Laboratory data

KNO3 | experimental | heat of fusion 9.62 kJ/mol
CsBr | experimental | heat of fusion 23.64 kJ/mol